Experimental results

formula	unit cell (experimental)
TbNi3.1Ga1.9 (HoNi2.6Ga2.4 type)	a = 8.7 Å, c = 4.13 Å